Values from experiment

Q: What unit cell has been measured for SiO2 (powder, tridymite, monoclinic, sand calcined at 1100 C)?
A: a = 18.494 Å, b = 4.991 Å, c = 25.832 Å.

Q: What unit cell has been measured for ThNiAsN (P4/nmm)?
A: a = 4.08 Å, c = 7.99 Å.

Q: What unit cell has been measured for BaSiF6 (R-3m)?
A: a = 7.185 Å, c = 7.01 Å.

Q: What unit cell has been measured for Cu(AlS2)(GeS2)4 (monoclinic)?
A: a = 6.796 Å, b = 37.628 Å, c = 6.879 Å.

Task: give the experimental result for SnP3.
Answer: unit cell c = 10.521 Å

Q: What unit cell has been measured for Ca(H2PO2)2 (monoclinic)?
A: a = 15.08 Å, b = 5.66 Å, c = 6.73 Å.

Task: give the experimental result for DySF (P4/nmm, powder, PbFCl type).
Answer: unit cell a = 3.78 Å, c = 6.82 Å

Q: What unit cell has been measured for Si3N4 (Fd-3m, γ, spinel)?
A: a = 7.738 Å.

Task: give the experimental result for Ca2La4Ti6O20.
Answer: unit cell a = 3.881 Å, b = 36.771 Å, c = 5.503 Å

Q: What unit cell has been measured for CaFeSiO4 (kerschsteinite, olivine type)?
A: a = 4.886 Å, b = 11.146 Å, c = 6.434 Å.

Q: What unit cell has been measured for PuS2 (tetragonal)?
A: a = 7.962 Å, c = 7.962 Å.

Task: give the experimental result for Cr2O3 (R-3c, eskolaite, natural mineral, about 5% V for Cr).
Answer: unit cell a = 4.973 Å, c = 13.57 Å

Task: give the experimental result for Mn (δ (bcc)).
Answer: unit cell a = 3.09 Å

Task: give the experimental result for Li0.12Na0.88Ta0.25Nb0.75O3 (ceramic, orthorhombic Pbnm, hyper-hardened (rapidly quenched), coexisting with R3c phase).
Answer: unit cell a = 5.486 Å, b = 5.55 Å, c = 7.769 Å

Task: give the experimental result for C (P63/mmc, graphite, hexagonal, 292 K).
Answer: unit cell a = 2.461 Å, c = 6.704 Å

Task: give the experimental result for Tb0.90Y0.10Co3B2 (6.5 K).
Answer: unit cell a = 8.748 Å, b = 5.05 Å, c = 3.001 Å

Task: give the experimental result for NpO2 (Fm-3m, fluorite, 298 K).
Answer: unit cell a = 5.43 Å

Q: What unit cell has been measured for BaCd (Pm-3m, CsCl type)?
A: a = 4.207 Å.

Q: What unit cell has been measured for MgSbCu (F-43m, MgAgAs type (half-Heusler))?
A: a = 6.168 Å.

Q: What unit cell has been measured for CoGa3 (P-4n2, CoGa3 type)?
A: a = 6.26 Å, c = 6.45 Å.

Q: What unit cell has been measured for B (tetragonal, 196 atoms per cell)?
A: a = 10.14 Å, c = 14.17 Å.

Q: What unit cell has been measured for Ce2Si2O7 (powder, type G (pseudo-orthorhombic, P21/n))?
A: a = 5.401 Å, b = 8.722 Å, c = 13.056 Å.

Q: What unit cell has been measured for OsGe2?
A: a = 8.99 Å, b = 3.09 Å, c = 7.69 Å.

Task: give the experimental result for Fe23Ho6H16 (Fm-3m).
Answer: unit cell a = 12.423 Å

Q: What unit cell has been measured for Pr1.5Er1.5Si1.67Se7 (hexagonal)?
A: a = 10.479 Å, c = 5.973 Å.

Q: What unit cell has been measured for Yb3Ge5 (P-62m, Th3Pd5 type)?
A: a = 6.842 Å, c = 4.167 Å.

Q: What unit cell has been measured for VOCl (FeOCl type)?
A: b = 7.91 Å.

Task: give the experimental result for YBa2(Cu0.99Ni0.01)4O8 (powder, 124 phase, nominal composition).
Answer: unit cell a = 3.842 Å, b = 3.872 Å, c = 27.241 Å

Q: What unit cell has been measured for Ir0.287O0.14Ti0.573 (Fd-3m, E9_3)?
A: a = 11.62 Å.

Task: give the experimental result for (UO2)2SiO4(H2O)2 (soddyite).
Answer: unit cell a = 8.334 Å, b = 11.212 Å, c = 18.668 Å

Q: What unit cell has been measured for Ca7.8Na2.9K0.2Mg0.1Si77.6Al18.3Fe0.1O192(H2O)70 (boggsite)?
A: a = 20.236 Å, b = 23.798 Å, c = 12.798 Å.

Task: give the experimental result for SiO2 (α-quartz).
Answer: unit cell a = 4.916 Å, c = 5.405 Å